Ag2SO3 was studied experimentally, and its monoclinic angle β equals 120.7 °.

Sb2O4 (β (monoclinic)) was studied experimentally, and its monoclinic angle β equals 104.58 °.

P4S7 (α, monoclinic) was studied experimentally, and its monoclinic angle β equals 92.73 °.

As measured, Th2N2(NH) is found to have a monoclinic angle β of 92.21 °.

As measured, (NH4)6Mo7O24(H2O)4 (monoclinic) is found to have a monoclinic angle β of 115.96 °.

As measured, NaAl3(PO4)2(OH)4 (brazilianite) is found to have a monoclinic angle β of 97.37 °.

Na0.56V2O5 was studied experimentally, and its monoclinic angle β equals 90.91 °.

Pb2(SO4)F2 (grandreefite, monoclinic) was studied experimentally, and its monoclinic angle β equals 107.42 °.